According to lab measurements, Si (n-type Si, with MoSi2) has a Schottky barrier for electrons of 570 meV.